LiTaO3 (lithium niobate type) by measurement -> ferroelectric Curie temperature 630 °C
Sr4K2Nb10O30 by measurement -> ferroelectric Curie temperature 156 °C
Pb(Zn0.3333Nb0.6667)O3 (relaxor) by measurement -> ferroelectric Curie temperature 140 °C
BaTiO3 (perovskite, cubic Pm-3m to tetragonal P4mm) by measurement -> ferroelectric Curie temperature 130 °C
LiTaO3 (R3c, congruent composition) by measurement -> ferroelectric Curie temperature 605 °C
Pb(Zn0.33333Nb0.66667)0.92Ti0.08O3 by measurement -> ferroelectric Curie temperature 160 °C
BaAl1.7Li0.3O3.4F0.6 by measurement -> ferroelectric Curie temperature 140 °C
Na0.7Cd0.15NbO3 (perovskite, solubility limit, x = 0.30) by measurement -> ferroelectric Curie temperature 200 °C
Ba0.5Sr0.5TiO3 by measurement -> ferroelectric Curie temperature -25 °C
Bi0.481Na0.426K0.055Ba0.038TiO3 (ceramic, 001-textured 77%, Bi4Ti3O12 template) by measurement -> ferroelectric Curie temperature 375 °C
Pb0.962Ba0.024Sr0.024Sc0.08Mg0.0567Ni0.0567Nb0.3067Zr0.13Ti0.37O3 (ceramic, perovskite, after poling) by measurement -> ferroelectric Curie temperature 153 °C
(KNbO3)0.19(LiNbO3)0.227(BaNb2O6)0.583 (tetragonal tungsten bronze) by measurement -> ferroelectric Curie temperature 493 °C